composition, source, magnetic order
TmAu2, lab-measured, antiferromagnetic
Co2Y (amorphous), lab-measured, ferromagnetic